| formula | Schottky barrier for electrons [eV], lab-measured |
|---|---|
| Si ((111) face, zero-bias barrier, vacuum-cleaved surface, with Cu) | 0.62 |